Measured properties

CdS (direct) by measurement -> band gap 2.5 eV
Sb2Te3 (lightly doped, 300 K) by measurement -> band gap 0.3 eV
Gd4GaSbS9 (orthorhombic) by measurement -> band gap 2.41 eV
InN (P63mc, film, wurtzite, corrected to zero carrier density (Burstein-Moss shift and renormalization), spectroscopic ellipsometry, 298 K) by measurement -> band gap 0.68 eV
Cd2P2Se6 (rhombohedral) by measurement -> band gap 2.28 eV
CsBr (Eu-doped phosphor) by measurement -> band gap 7.3 eV
SiC (P63mc, 6H, indirect, 300 K) by measurement -> band gap 3.0 eV
Ca3AlSb3 by measurement -> band gap 0.65 eV
CdTe (295 K) by measurement -> band gap 1.55 eV
GaN (F-43m, zincblende, 300 K) by measurement -> band gap 3.28 eV
PbI2 (low temperature, exciton energy plus binding energy, exciton spectroscopy) by measurement -> band gap 2.53 eV
SiO2 (amorphous, film, approximate; sum of band offsets and Si gap) by measurement -> band gap 9.0 eV
Ge0.93Sn0.07 (film, PL peak, direct and indirect not resolved, strain-relaxed, photoluminescence, 298 K) by measurement -> band gap 0.55 eV
GaN (cubic, 300 K) by measurement -> band gap 3.2 eV
MnF2 (polymorph uncertain) by measurement -> band gap 9.9 eV
Ga0.99In0.01As by measurement -> band gap 1.41 eV